| compound | zone-centre LO phonon [cm⁻¹], lab-measured |
|---|---|
| NaBr (at 77 or 295 K) | 201 |
| AgBr (Fm-3m, NaCl type) | 135 |
| NaCl | 265 |
| GaN (E1, ordinary ray, in the basal plane) | 746 |
| EuSe (Fm-3m, cubic, 2 K) | 189 |
| ZnS0.597Se0.403 (lower of two LO modes) | 234 |
| Ge (Fd-3m, diamond, 290 K) | 298 |
| Si (Fd-3m, diamond) | 519.2 |